Experimental results

Ge (Fd-3m, diamond, heavy holes) | measured | hole mass 0.35 m_e
GaP (F-43m, zincblende, averaged, light holes) | measured | hole mass 0.18 m_e